{"formula": "Fe2SiO4 (Pnma, fayalite, average of four dynamical data sets, 298 K)", "source": "lab-measured", "density [g/cm³]": 4.393}
{"formula": "Mg3B7O13Cl (boracite)", "source": "lab-measured", "density [g/cm³]": 2.9}
{"formula": "Zn3(AsO4)2(H2O)8 (C2/m, koettigite)", "source": "lab-measured", "density [g/cm³]": 3.32}
{"formula": "KBF4 (Pnma)", "source": "lab-measured", "density [g/cm³]": 2.56}
{"formula": "Bi0.8Yb0.2FeO3 (ceramic, rhombohedral perovskite, X-ray density, nominal composition)", "source": "lab-measured", "density [g/cm³]": 8.2}
{"formula": "Ca70Al30 (amorphous, metallic glass)", "source": "lab-measured", "density [g/cm³]": 1.85}
{"formula": "BaCO3 (specific gravity relative to water)", "source": "lab-measured", "density [g/cm³]": 4.3}
{"formula": "Fe0.780Al0.220", "source": "lab-measured", "density [g/cm³]": 6.74}
{"formula": "CaWO4 (I41/a, scheelite, 298 K)", "source": "lab-measured", "density [g/cm³]": 6.119}
{"formula": "TiP2", "source": "lab-measured", "density [g/cm³]": 4.272}
{"formula": "CuCrSnSe4 (cubic, experimental density)", "source": "lab-measured", "density [g/cm³]": 5.85}
{"formula": "FeS2 (Pnnm, marcasite, from specific gravity of mineral)", "source": "lab-measured", "density [g/cm³]": 4.9}
{"formula": "CaF2 (Fm-3m, fluorite, colourless synthetic crystal, possibly In-doped)", "source": "lab-measured", "density [g/cm³]": 3.197}
{"formula": "NiO (Fm-3m, approximate)", "source": "lab-measured", "density [g/cm³]": 6.7}
{"formula": "PrP5O14 (P21/c, monoclinic I)", "source": "lab-measured", "density [g/cm³]": 3.35}
{"formula": "Fe2O3 (maghemite, γ, defect spinel)", "source": "lab-measured", "density [g/cm³]": 4.87}